Measured properties

By experiment, one obtains for Ag0.82La3SnS7 (hexagonal, 453 K) a density of 4.976 g/cm³. By experiment, one obtains for Dy4(SiS4)3 (monoclinic, calculated from X-ray cell) a density of 4.341 g/cm³. Measurements on Na3AlF6 (monoclinic) yield a density of 2.97 g/cm³. Measurements on AgFe3(SO4)2(OH)6 (argentojarosite) yield a density of 3.62 g/cm³. Measurements on Ge (printed as specific gravity) yield a density of 5.4 g/cm³. Measurements on Si3N4 (ceramic, technical-grade ceramic, approximate guide value) yield a density of 3.2 g/cm³. By experiment, one obtains for MnSe (cubic, 298 K) a density of 5.45 g/cm³. By experiment, one obtains for Th2Se5 (P42/nmc, tetragonal, calculated from X-ray cell) a density of 8.34 g/cm³. Measurements on Ba2Mn0.11In0.89UO6 (cubic perovskite type, from lattice constant) yield a density of 7.6 g/cm³. Measurements on Cd2ZrF8(H2O)6 (C2/c) yield a density of 3.3 g/cm³. By experiment, one obtains for Cu2S (β, cubic CaF2 type) a density of 5.6 g/cm³. By experiment, one obtains for U (α, 293 K) a density of 18.95 g/cm³. Measurements on Na (nominal density) yield a density of 0.97 g/cm³. Measurements on K2SiF6 (hieratite, cubic) yield a density of 2.665 g/cm³. Measurements on MgO (Fm-3m, periclase, specific gravity of mineral) yield a density of 3.58 g/cm³. By experiment, one obtains for MgAl2O4 (Fd-3m, spinel, synthetic) a density of 3.63 g/cm³.